Values from experiment

## CuInSe2 (chalcopyrite, donor, for In on Cu antisite)
Lab-measured results
defect level below the conduction band: 50 meV

## SiC (P63mc, 6H, donor, approximate, for N)
Lab-measured results
defect level below the conduction band: 100 meV

## GaP (donor, Ga site, for Sn)
Lab-measured results
defect level below the conduction band: 72 meV

## SiC (P63mc, 6H, donor, cubic (k2) carbon site, for N)
Lab-measured results
defect level below the conduction band: 142.4 meV

## Si (double donor, neutral (0/+), ground state 1s(A1), isolated tetrahedral site, for Te)
Lab-measured results
defect level below the conduction band: 198.8 meV

## PtSb2 (Pa-3, pyrite, donor, isolated, for Te)
Lab-measured results
defect level below the conduction band: 2.3 meV

## SiC (P63mc, 4H, acceptor, isolated V on Si site, ionization energy, for V)
Lab-measured results
defect level below the conduction band: 806 meV

## SnO2 (double donor, deeper level, ND = 3.5e15 cm-3, for O vacancy)
Lab-measured results
defect level below the conduction band: 150 meV

## Si (donor, substitutional, 1s(A1) ground state, for Sb)
Lab-measured results
defect level below the conduction band: 42.7 meV

## SiC (P63mc, 6H, donor, for N)
Lab-measured results
defect level below the conduction band: 95 meV

## SiC (R3m, 15R, donor, deeper sites, for N)
Lab-measured results
defect level below the conduction band: 99 meV

## GaAs (donor, on Ga site, for Si)
Lab-measured results
defect level below the conduction band: 5.854 meV